Laboratory data

formula, source, formation enthalpy [kJ/mol]
KOH (298 K), lab-measured, -425.85
Rh2S3 (298 K), lab-measured, -262.47
V6Si5 (298 K), lab-measured, -542
"PBr5 (orthorhombic, 298 K)", lab-measured, -229
W5Si3 (tetragonal), lab-measured, -135.2
"S (β, 298.15 K)", lab-measured, 0.33
SnBr2 (298 K), lab-measured, -243
CaSi2 (298 K), lab-measured, -151
Co3O4 (298 K), lab-measured, -905
NbI5 (298 K), lab-measured, -270.7
"SeCl4 (polycrystal, 298.15 K)", lab-measured, -179
"CsBr (Pm-3m, CsCl type)", lab-measured, -406
"PbSO4 (Pnma, anglesite, 298.15 K)", lab-measured, -920.6
GdI3 (298.15 K), lab-measured, -594.1
SrCrO4 (monoclinic), lab-measured, -1435
CrO2 (298 K), lab-measured, -582.8
ZrO2, lab-measured, -1096.7
MoBr3 (298.15 K), lab-measured, -283.7
CdS (298 K), lab-measured, -143.7
NbCl4 (298 K), lab-measured, -694.5
"BaBr2 (Pnma, PbCl2 type)", lab-measured, -758
ThSi2 (298 K), lab-measured, -170.8
"CuO (tenorite, 298.15 K)", lab-measured, -156.1
ReO3 (298 K), lab-measured, -605